{"formula": "C (Fd-3m, diamond, 1600 K)", "source": "lab-measured", "linear thermal expansion coefficient [10⁻⁶/K]": 5.8}
{"formula": "Al2O3 (ceramic, 99 wt% Al2O3 ceramic, 298 to 973 K)", "source": "lab-measured", "linear thermal expansion coefficient [10⁻⁶/K]": 8}